compound & method & resistivity [μΩ cm] \\
\hline
Sr (298 K) & experiment & 13.4 \\
Au0.98Sn0.02 (polycrystal, disordered solid solution) & experiment & 8.24 \\
Np (ideal, residual resistivity subtracted, 273 K) & experiment & 116 \\
Cu (fcc, 293 K) & experiment & 1.72 \\
W (300 K) & experiment & 5.66 \\
Cu0.081Pd0.919 (5 wt% Cu, 400 K) & experiment & 24.54 \\
Ni3Sn4 (monoclinic) & experiment & 28.5 \\
Co (ideal, residual resistivity subtracted, 80 K) & experiment & 0.54 \\
Au (conductivity) & experiment & 2.17 \\
Cu (polycrystal, high-conductivity copper bar, 363 K) & experiment & 2.2 \\
Pd0.454Co0.546 (film, electrodeposited from pyrophosphate bath) & experiment & 61 \\
Cr0.994Au0.006 (300 K) & experiment & 19.2 \\
Nb (polycrystal, cold worked 92% reduction, 99.9% purity, 298 K) & experiment & 14.78 \\
Mg (78.2 K) & experiment & 0.53 \\
Pt (293 K) & experiment & 10.61 \\
Po (conductivity, 298 K) & experiment & 41.7 \\